- MgSiO3 (perovskite): elastic constant C11 (experimental) 482 GPa
- Au (Fm-3m, fcc, 600 K): elastic constant C11 (experimental) 182 GPa
- Pb (298 K): elastic constant C11 (experimental) 47.6 GPa
- ZnS (hexagonal, constant electric field): elastic constant C11 (experimental) 120.4 GPa
- Cu (Fm-3m, fcc, 4.2 K): elastic constant C11 (experimental) 176.2 GPa
- Ag (fcc, 298 K): elastic constant C11 (experimental) 124 GPa
- CaSO4(H2O)2 (gypsum, 298 K): elastic constant C11 (experimental) 94.5 GPa
- Ge (Fd-3m, diamond): elastic constant C11 (experimental) 129 GPa
- Ag0.9164In0.0836 (298 K): elastic constant C11 (experimental) 116.6 GPa
- CaO (300 K): elastic constant C11 (experimental) 220.5 GPa
- ZnO: elastic constant C11 (experimental) 209 GPa
- Co (P63/mmc, hcp): elastic constant C11 (experimental) 319.5 GPa